When GaAs (acceptor, approximate value, low concentration, for Zn) is measured, the defect level above the valence band is 30 meV.
When GaAs (acceptor, for Sn) is measured, the defect level above the valence band is 167 meV.
Researchers measured SiC (4H, acceptor, shallower of two levels, for Al) and found that its defect level above the valence band is 190 meV.
Researchers measured GaAs (acceptor, B on As site, -/2- transition, for B) and found that its defect level above the valence band is 203 meV.
Researchers measured C (diamond, substitutional acceptor, dilute concentration, for B) and found that its defect level above the valence band is 370 meV.
When SiC (P63mc, 4H, acceptor, for Al) is measured, the defect level above the valence band is 183 meV.
Researchers measured GaAs (acceptor, for Mn) and found that its defect level above the valence band is 113 meV.
Researchers measured In0.53Ga0.47As (acceptor, for Mg) and found that its defect level above the valence band is 16 meV.
Researchers measured InAs (acceptor, for Zn) and found that its defect level above the valence band is 10 meV.
When Hg0.78Cd0.22Te (acceptor, for Sb) is measured, the defect level above the valence band is 11 meV.
Researchers measured CdS (acceptor, for Li) and found that its defect level above the valence band is 165 meV.
Researchers measured SiC (P63mc, 6H, acceptor, for B) and found that its defect level above the valence band is 700 meV.
Researchers measured GaAs (acceptor, for Zn) and found that its defect level above the valence band is 31.4 meV.
When InSb (acceptor, for Zn) is measured, the defect level above the valence band is 9.86 meV.
Researchers measured Ge (for Pt) and found that its defect level above the valence band is 40 meV.
When Ge (acceptor, substitutional, at liquid-helium temperature, for Tl) is measured, the defect level above the valence band is 13.1 meV.